{"formula": "CrBr3 (vacancy-ordered CdI2 type)", "source": "lab-measured", "saturation moment per atom [μB]": 0.75}
{"formula": "PrNi2Fe2B (at 7.5 T, 4.2 K)", "source": "lab-measured", "saturation moment per atom [μB]": 0.673}
{"formula": "SmFe10V2 (I4/mmm, ThMn12 type, 293 K)", "source": "lab-measured", "saturation moment per atom [μB]": 0.8885}
{"formula": "Fe1.5Ge (P63/mmc, Ni2In type)", "source": "lab-measured", "saturation moment per atom [μB]": 0.84}
{"formula": "Co0.958Mn0.042", "source": "lab-measured", "saturation moment per atom [μB]": 1.53}
{"formula": "Fe0.606Mn0.139Al0.255 (disordered, disordered alloy)", "source": "lab-measured", "saturation moment per atom [μB]": 0.89}
{"formula": "Co (P63/mmc, hcp, 0 K)", "source": "lab-measured", "saturation moment per atom [μB]": 1.715}
{"formula": "Fe2O3 (maghemite (γ), 0 K)", "source": "lab-measured", "saturation moment per atom [μB]": 0.472}
{"formula": "Gd3Fe28.4V0.6 (C2/m, powder, 298 K)", "source": "lab-measured", "saturation moment per atom [μB]": 1.08}
{"formula": "Lu2Fe14C (powder, 4.2 K)", "source": "lab-measured", "saturation moment per atom [μB]": 1.6}
{"formula": "DyCo2B2C (extrapolated to infinite field, 1.3 K)", "source": "lab-measured", "saturation moment per atom [μB]": 1.03}
{"formula": "Co (γ)", "source": "lab-measured", "saturation moment per atom [μB]": 1.74}
{"formula": "ZnO (film, defect-induced, 480 nm sputtered oxygen-tuned film; thicker films diamagnetic, 298 K)", "source": "lab-measured", "saturation moment per atom [μB]": 0.0045}
{"formula": "Co0.3Zn0.7Fe2O4 (Fd-3m, spinel, 0 K)", "source": "lab-measured", "saturation moment per atom [μB]": 0.7}
{"formula": "Ce0.8Nd0.2Al2 (4.2 K)", "source": "lab-measured", "saturation moment per atom [μB]": 0.26}
{"formula": "CoFe2O4 (saturation moment at 0 K, 0 K)", "source": "lab-measured", "saturation moment per atom [μB]": 0.563}